Al0.03Ga0.97As (film) by measurement -> band gap 1.5 eV
GaN (cubic) by measurement -> band gap 3.3 eV
FeSi2 (Cmce, β, thermal gap from intrinsic conductivity, film and single crystal, high-temperature conductivity) by measurement -> band gap 0.8 eV
In0.15Ga0.85As0.17Sb0.83 (film, n-type epitaxial layer on GaSb) by measurement -> band gap 0.6 eV
CuGaSe2 by measurement -> band gap 1.6 eV
ZnGeP2 (pseudodirect, 298 K) by measurement -> band gap 2.0 eV
CdGa2S4 (direct; nature of gap disputed, absorption, 298 K) by measurement -> band gap 3.2 eV
CuGaSe2 (chalcopyrite, low temperature) by measurement -> band gap 1.7 eV
In2S3 (film, 30 nm buffer layer in solar cell) by measurement -> band gap 2.7 eV
In0.535Ga0.465As by measurement -> band gap 0.7 eV
BiOI (P4/nmm, matlockite (PbFCl) type) by measurement -> band gap 1.8 eV
ZnSe (bulk (large) crystals) by measurement -> band gap 2.7 eV
ZnS (film, chemical bath deposited) by measurement -> band gap 3.8 eV
AlP (F-43m, zincblende, indirect, excitonic gap, absorption, 300 K) by measurement -> band gap 2.5 eV
CdTe (0 K) by measurement -> band gap 1.6 eV
ZrSiO4 (amorphous) by measurement -> band gap 6.0 eV
TiO2 (Pbca, brookite) by measurement -> band gap 3.1 eV
Cu2O (cubic, 4.2 K) by measurement -> band gap 2.2 eV
CdS (P63mc, wurtzite, direct, 300 K) by measurement -> band gap 2.5 eV
Si (indirect) by measurement -> band gap 1.1 eV
Ca2Nb2O7 (powder) by measurement -> band gap 4.3 eV
SnSe (indirect) by measurement -> band gap 0.9 eV
CdGeAs2 by measurement -> band gap 0.5 eV
FeSi2 (β, quasidirect) by measurement -> band gap 0.9 eV
Li2Mg2Ge2S6 by measurement -> band gap 3.2 eV
Al2Se3 (wurtzite, 298 K) by measurement -> band gap 3.1 eV
GaAs (likely low temperature) by measurement -> band gap 1.5 eV
CuInSe2 (film, Cu-poor, Cu:In:Se 22.36:24.66:52.98) by measurement -> band gap 1.0 eV
Cu2O (series limit of yellow excitons, one-photon absorption, 4.2 K) by measurement -> band gap 2.2 eV
Cu1.96S (p-type) by measurement -> band gap 1.5 eV
InAs by measurement -> band gap 0.4 eV
Al0.36Ga0.64As (approximate value) by measurement -> band gap 1.9 eV